Values from experiment

Experiment gives LaB6 (approximate, typical emitter value) a work function of 2.7 eV.

Experiment gives Ti (W0 in W = W0 + alpha T, extrapolated to 0 K) a work function of 3.9 eV.